Q: What thermal conductivity has been measured for Cu (commercial-purity tough-pitch copper)?
A: 3.94 W/(cm K).

Task: give the experimental result for C (Fd-3m, diamond, type I, unirradiated, 450 K).
Answer: thermal conductivity 6.3 W/(cm K)

Q: What thermal conductivity has been measured for KH2AsO4 (tetragonal, along a, 142.6 K)?
A: 0.0147 W/(cm K).

Task: give the experimental result for SiC (ceramic, α, hot pressed, 99.35% dense, 1-2 wt% Al, 373 K).
Answer: thermal conductivity 0.78 W/(cm K)